AgCl (for Na, 723 K) by measurement -> diffusion coefficient 1.16e-07 cm²/s
Cu0.5Ni0.5 (intrinsic coefficient, in a concentration gradient, for Ni, 1273 K) by measurement -> diffusion coefficient 2.8e-11 cm²/s
Ag0.834Zn0.166 (for Zn, 1073 K) by measurement -> diffusion coefficient 9.3e-09 cm²/s
Zr (α, for Fe, 891 K) by measurement -> diffusion coefficient 3.59e-09 cm²/s
Cr2O3 (lattice diffusion, pO2 = 10^4 Pa, no Cr tracer layer, for O, 1173 K) by measurement -> diffusion coefficient 1.3e-17 cm²/s
Ti (α, chemical diffusion, solid solution range, for V, 873 K) by measurement -> diffusion coefficient 3.91e-15 cm²/s
GaN (Mg+N implanted, gyrotron anneal only, 100 nm below Matano plane, for Mg, 1773 K) by measurement -> diffusion coefficient 2.5e-12 cm²/s
Cu2S (α, for Cu, 603 K) by measurement -> diffusion coefficient 4.6e-06 cm²/s
Cu0.954In0.046 (intrinsic diffusion coefficient, for In, 949 K) by measurement -> diffusion coefficient 1.3e-10 cm²/s
Fe (γ, chemical diffusion, 0-2 at.% Si, for Si, 1479 K) by measurement -> diffusion coefficient 4e-10 cm²/s
Ge (ion-implanted, furnace anneal, for Sb, 923 K) by measurement -> diffusion coefficient 1.8e-13 cm²/s
SiO2 (amorphous, literature values vary by orders of magnitude with concentration and ambient, for As, 1373 K) by measurement -> diffusion coefficient 2.6e-16 cm²/s
Nb0.98W0.02 (polycrystal, for Nb, 2680 K) by measurement -> diffusion coefficient 1.28e-08 cm²/s
La0.8Sr0.2MnO3 (tracer diffusion coefficient D*, for O, 1273 K) by measurement -> diffusion coefficient 6.6e-13 cm²/s
Fe (ferrite, ferromagnetic state, for Si, 923 K) by measurement -> diffusion coefficient 1.29e-13 cm²/s
LiCoO2 (for Li) by measurement -> diffusion coefficient 5e-09 cm²/s
SiO2 (amorphous, literature values vary by orders of magnitude with concentration and ambient, for P, 1473 K) by measurement -> diffusion coefficient 2.9e-15 cm²/s
TiFe2 (intrinsic diffusion coefficient in couple, for Ti, 1323 K) by measurement -> diffusion coefficient 1.24e-12 cm²/s
Na (self-diffusion, for Na, 370.2 K) by measurement -> diffusion coefficient 1.86e-07 cm²/s
Al (chemical diffusion, near 0 at% Zn, for Zn, 713 K) by measurement -> diffusion coefficient 4.92e-10 cm²/s
Sn0.02Ti0.98 (β, intrinsic diffusion in a concentration gradient, for Ti, 1523 K) by measurement -> diffusion coefficient 2.65e-09 cm²/s
CdTe (bulk diffusion, for Cu, 300 K) by measurement -> diffusion coefficient 3e-12 cm²/s
ZnS (near Zn saturation, for Al, 1273 K) by measurement -> diffusion coefficient 4.6e-10 cm²/s
GaAs (gallium sulfide and arsenic source Z (10:1), low arsenic pressure, for S, 1133 K) by measurement -> diffusion coefficient 2e-13 cm²/s
Si (effective, P-doped 8e14 cm-3, intrinsic at temperature, for Fe, 973 K) by measurement -> diffusion coefficient 4e-07 cm²/s
Cu2O (oxygen pressure 5e-4 atm, for O, 1203 K) by measurement -> diffusion coefficient 4.75e-11 cm²/s
Co1.11Fe1.89O4 (spinel, self-diffusion, for Co, 1453 K) by measurement -> diffusion coefficient 1.6e-10 cm²/s
Sn (at 0.91 of melting temperature, for Sn) by measurement -> diffusion coefficient 1e-11 cm²/s
Si (for Hf, 1373 K) by measurement -> diffusion coefficient 2e-16 cm²/s
Fe (α, interstitial diffusion, for C, 773 K) by measurement -> diffusion coefficient 2.4e-08 cm²/s
KBr (solute listed as H2, for H, 873 K) by measurement -> diffusion coefficient 0.00055 cm²/s
Ge (for Ge, 1073 K) by measurement -> diffusion coefficient 8e-14 cm²/s